Reported measurements

## BaMg0.25W0.25Ti0.5O3 (ceramic, microwave frequency)
Experimental results
static permittivity: 31

## GaSb (zincblende)
Experimental results
static permittivity: 15

## AlN (hexagonal, at 1 MHz)
Experimental results
static permittivity: 8.9

## H2O (polycrystal, ice, low-frequency limit, from Curie-Weiss fit; parallel-oriented crystals, in the basal plane, 233 K)
Experimental results
static permittivity: 109

## MgF2 (at 10-30 GHz, in the basal plane, 300 K)
Experimental results
static permittivity: 5.5

## H2O (ice Ih, 223.15 K)
Experimental results
static permittivity: 115

## Y3Al5O12 (garnet, microwave frequency)
Experimental results
static permittivity: 11

## LiGaO2 (eps22, clamped, along Y)
Experimental results
static permittivity: 6

## (NH4)2Mg2(SO4)3 (polycrystal, langbeinite, 298 K)
Experimental results
static permittivity: 4.8

## Mg0.95Zn0.05TiO3 (ceramic, microwave frequency)
Experimental results
static permittivity: 17

## LiGaO2 (constant stress, along c)
Experimental results
static permittivity: 8.8

## Se (P3121, grey, hexagonal, at 3.3 cm wavelength)
Experimental results
static permittivity: 8.5

## Ba4.5Sm9Ti18O54 (ceramic, at 1 MHz, randomly oriented grains)
Experimental results
static permittivity: 81

## BaNd2Ti4O12 (ceramic, microwave frequency)
Experimental results
static permittivity: 77

## InSb (cubic)
Experimental results
static permittivity: 17

## CaMoO4 (ceramic, hot pressed, at microwave frequency)
Experimental results
static permittivity: 12

## C (diamond, at 500-3000 Hz, 293 K)
Experimental results
static permittivity: 5.7

## Ba8Li2Nb6O24 (ceramic, hexagonal perovskite, 298 K)
Experimental results
static permittivity: 37

## SrLaGaO4 (ceramic, microwave frequency)
Experimental results
static permittivity: 20

## PbIn0.12Mg0.14Nb0.4Ti0.34O3 (ceramic, doped with 2 mol% Mn)
Experimental results
static permittivity: 1210

## Al2O3 (ceramic, at 1 MHz, 99% alumina, 298 K)
Experimental results
static permittivity: 9.9

## Ba0.9Sr2.1ZnNb2O9 (ceramic, at 10 GHz)
Experimental results
static permittivity: 40

## CuCl
Experimental results
static permittivity: 9

## BaTiO3 (representative value, very low audio frequency, 298 K)
Experimental results
static permittivity: 1200